[measured] Ti0.75Fe0.25Os2RhB2 (P-62m, 298 K): unit cell = a = 8.829 Å, c = 3.03 Å
[measured] PbWO4 (tetragonal): unit cell = a = 5.456 Å, c = 12.02 Å
[measured] Na3P11 (plastic, tP28, 873 K): unit cell = a = 10.21 Å, c = 7.31 Å
[measured] Cr2GaN (211 MAX phase): unit cell = a = 2.875 Å, c = 12.77 Å
[measured] TiO2 (P42/mnm, rutile): unit cell = a = 4.587 Å, c = 2.954 Å
[measured] MnF3(H2O)3 (R-3, powder, NiSnCl6(H2O)6 (I6_1) type): unit cell = a = 9.6 Å, c = 9.8 Å
[measured] Tl0.5Pb0.5Sr2Ca0.8Y0.2Cu2O7 (P4/mmm): unit cell = a = 3.808 Å, b = 3.808 Å, c = 12.014 Å
[measured] GaNdTe3 (hexagonal): unit cell = a = 10.51 Å, c = 6.45 Å
[measured] S (α, orthorhombic, 298 K): unit cell = a = 12.867 Å, b = 24.487 Å, c = 10.465 Å
[measured] UO3 (powder, α, orthorhombic subcell, true cell is a multiple): unit cell = a = 3.913 Å, b = 6.936 Å, c = 4.167 Å
[measured] Ni3Sn2S2 (rhombohedral): unit cell = c = 13.188 Å
[measured] Cu2ZnGeS4 (wurtz-stannite, 300 K): unit cell = a = 7.504 Å, b = 6.474 Å, c = 6.185 Å
[measured] H2O (P63/mmc, ice Ih, 223 K): unit cell = a = 4.51 Å, c = 7.347 Å
[measured] AgPbSbS3 (freieslebenite, monoclinic): unit cell = b = 12.69 Å
[measured] ZnP2 (primitive tetragonal): unit cell = a = 5.08 Å, c = 18.69 Å
[measured] Lu5Co4Ge10 (P4/mbm, Sc5Co4Si10 type): unit cell = a = 12.606 Å, c = 4.125 Å
[measured] TlVF4: unit cell = a = 5.353 Å, b = 5.305 Å, c = 12.88 Å
[measured] Cs (bcc): unit cell = a = 6.08 Å
[measured] TiC (recommended value from several X-ray determinations): unit cell = a = 4.31 Å
[measured] Sm3Ge1.48Se7 (hexagonal): unit cell = a = 10.442 Å, c = 6.028 Å
[measured] SmFe11Ti (I4/mmm, ThMn12 type): unit cell = a = 8.54 Å, c = 4.78 Å
[measured] MoO3(H2O)2 (sidwillite): unit cell = a = 10.618 Å, b = 13.825 Å, c = 10.482 Å
[measured] PbCl(OH) (laurionite): unit cell = a = 9.699 Å, b = 4.02 Å, c = 7.111 Å
[measured] Al4Si2N4O4 (β): unit cell = a = 7.705 Å
[measured] Mg: unit cell = a = 3.2 Å, c = 5.2 Å
[measured] Pb5Sb4S11 (β, orthorhombic, axis setting with short b): unit cell = a = 23.53 Å, b = 4.038 Å, c = 21.273 Å
[measured] Ca3NaIrO6 (R-3c, K4CdCl6 type): unit cell = a = 9.273 Å, c = 11.214 Å
[measured] Pb4Bi(SiO4)2(PO4) (apatite): unit cell = a = 9.76 Å, c = 7.26 Å
[measured] OsAs2 (loellingite): unit cell = a = 5.412 Å
[measured] Cs3(UO2)2(PO4)O2: unit cell = a = 13.626 Å, b = 8.108 Å, c = 12.398 Å
[measured] K2Mo6Te6 (P63/m): unit cell = a = 9.597 Å
[measured] Na6Au2O6 (P42/mnm): unit cell = a = 9.465 Å, c = 4.506 Å